Values from experiment

| compound | density [g/cm³], measured |
|---|---|
| Fe3(AsO4)2(OH)3(H2O)5 (P-43m, pharmacosiderite, natural, P:As = 1:11) | 2.798 |
| LiNbO3 (trigonal) | 4.7 |
| KAl2(PO4)2(OH)(H2O)3.5 (minyulite, specific gravity of mineral) | 2.45 |
| LuAlO3 (perovskite, Ce-doped) | 8.4 |